PbTe
Energy gap: 0.31 eV

TeI (α)
Energy gap: 1.32 eV